Experimental results

formula	Debye temperature (lab-measured) [K]
Na8Si46 (clathrate type-I, calorimetric)	542
Mg2Pb (300 K)	244
Sn (β, white, 298 K)	170
Nb3Sn	230
FeSi2 (powder, β, from temperature dependence of Mössbauer absorption area, 300 to 850 K)	618
La (hexagonal)	140
Co (Debye fit near T/theta = 0.3, calorimetric)	440
Ca0.7Sr0.3F2 (diffraction)	356